Measured properties

## Mn2Sb (298 K)
Measured results
standard entropy: 32.7 cal/(mol K)

## PbCl2 (298 K)
Measured results
standard entropy: 32.6 cal/(mol K)

## B (crystalline, 298 K)
Measured results
standard entropy: 1.392 cal/(mol K)

## MgO (powder, finely divided)
Measured results
standard entropy: 6.66 cal/(mol K)

## Cd (α, 298 K)
Measured results
standard entropy: 12.4 cal/(mol K)

## As2S3 (crystalline, 298.15 K)
Measured results
standard entropy: 38.1 cal/(mol K)

## Re2O7 (298.16 K)
Measured results
standard entropy: 49.54 cal/(mol K)

## VN (nonstoichiometric compound, 298 K)
Measured results
standard entropy: 8.9 cal/(mol K)

## Mo (Im-3m, bcc, 298 K)
Measured results
standard entropy: 6.83 cal/(mol K)

## Hg2Br2 (298 K)
Measured results
standard entropy: 52.4 cal/(mol K)

## NaClO3 (298 K)
Measured results
standard entropy: 29.5 cal/(mol K)

## TaOCl3 (298 K)
Measured results
standard entropy: 42.4 cal/(mol K)

## Fe2(SO4)3 (298 K)
Measured results
standard entropy: 73.5 cal/(mol K)

## CdS (greenockite, 298.15 K)
Measured results
standard entropy: 16.8 cal/(mol K)

## CdI2 (298 K)
Measured results
standard entropy: 37.84 cal/(mol K)

## NbC (298 K)
Measured results
standard entropy: 8.9 cal/(mol K)

## Ca2Al2SiO7 (gehlenite, 298 K)
Measured results
standard entropy: 47.4 cal/(mol K)

## ZnSO4(H2O)1 (298 K)
Measured results
standard entropy: 34.9 cal/(mol K)

## CaSiO3 (pseudowollastonite (α), 298 K)
Measured results
standard entropy: 20.9 cal/(mol K)

## Sb2O4 (298.16 K)
Measured results
standard entropy: 30.3 cal/(mol K)

## ScCl3 (R-3, BiI3 type, 298 K)
Measured results
standard entropy: 29 cal/(mol K)

## AlO(OH) (diaspore, 298 K)
Measured results
standard entropy: 8.43 cal/(mol K)

## Ag2O (Pn-3m, Cu2O type, 298 K)
Measured results
standard entropy: 29.1 cal/(mol K)

## UN1.73 (298 K)
Measured results
standard entropy: 15.74 cal/(mol K)